Experimental results

Measurements on GdPtSn (F-43m, MgAgAs type) yield a Curie-Weiss temperature of 24 K.
By experiment, one obtains for Rb0.64Mn(Fe(CN)6)0.88(H2O)1.7 (Fm-3m, powder, high-temperature cubic) a Curie-Weiss temperature of -6 K.
Measurements on TbCo3B2 (fit above 150 K with constant term) yield a Curie-Weiss temperature of 40 K.
By experiment, one obtains for EuSO4 (Pnma, BaSO4 type, fit over 83-343 K) a Curie-Weiss temperature of -4 K.